NpRh₃ has no bandgap: it is a metal.

Neptunium is a metal (E_g = 0 eV).

Neptunium mononitride (NpN) is a metal (E_g = 0 eV).

NpNiSi₂ is a metal (E_g = 0 eV).

Nickel trialuminide (NiAl₃) is metallic, so its bandgap is 0 eV.

La₃Ni₂B₂N₃ is metallic, so its bandgap is 0 eV.